Values from experiment

composition	heat of fusion (lab-measured) [kJ/mol]
ZnI2	17
Mg3(PO4)2	121
Pu	2.8
PbI2	25
KCN (I)	15
U	8.3
MgCl2	43
PbSiO3	26
Cu2S	11
H2O (hexagonal)	6
Cd	5.8
ZrI4	32
InSb	48
NaAlSi2O6 (metastable congruent melting, 1100 K)	59
N2H4 (solid)	13
CdI2 (β)	21
Ta (Im-3m, bcc)	36
V (Im-3m, bcc)	21
F2 (solid)	0.51
Bi (rhombohedral)	11
HBr (solid)	2.4
BeAl2O4 (chrysoberyl)	170
CrCl2	32
CsCl	20
CeBr3	52
Tl4SnSe4	27
Sm (β)	8.6
SO2	7.4
KNO3	9.9
K (bcc)	2.4
I2	16
Na4P2O7	57